Laboratory data

## Li2S2O6(H2O)2 (orthorhombic)
Experimental results
density: 2.158 g/cm³

## Xe (Fm-3m, fcc)
Experimental results
density: 3.78 g/cm³

## Cr2GaN (P63/mmc, theoretical density from lattice parameters)
Experimental results
density: 6.82 g/cm³

## Fe (alpha (bcc), 99.9+% purity, 293 K)
Experimental results
density: 7.8733 g/cm³

## BaFe12O19 (P63/mmc, magnetoplumbite, theoretical (X-ray) density, 298 K)
Experimental results
density: 5.3 g/cm³

## ZnGa2S4 (defect chalcopyrite (uncertain))
Experimental results
density: 3.8 g/cm³

## Ca5(PO4)3OH (apatite, 298 K)
Experimental results
density: 3.146 g/cm³

## B50C2 (P42/nnm, α-tetragonal boron type)
Experimental results
density: 2.43 g/cm³